Experimental results

Experiments find that UN has a Debye temperature of 232 K. Experiment gives Hg (solid, low temperature, calorimetric) a Debye temperature of 75 K. Experiments find that HfRh3 (annealed 3 h at 1700 C, calorimetric) has a Debye temperature of 400 K. Experiment gives Ba (low-temperature value) a Debye temperature of 110 K. Experiments find that Al (Debye fit to heat capacity where Cv is about half the Dulong-Petit value, calorimetric) has a Debye temperature of 394 K. Experiments find that Sc (low-temperature value) has a Debye temperature of 360 K. Experiments find that Hf (limit T to 0 K, calorimetric) has a Debye temperature of 252 K. Experiment gives YbAl2 (effective value for Yb site, 4.2 K) a Debye temperature of 233 K. Experiment gives La (low-temperature limit, calorimetric, 0 K) a Debye temperature of 142 K. Experiment gives CrCl3 (at T about half the Debye temperature, calorimetric) a Debye temperature of 100 K. Experiments find that PbMo6S8 (Chevrel phase, approximate, effective value at 4.2 K, calorimetric, 4.2 K) has a Debye temperature of 200 K. Experiment gives Sn0.8Ge0.2Te (Fm-3m, powder, NaCl type, effective value for Sn atoms, cubic phase, p-type) a Debye temperature of 130 K.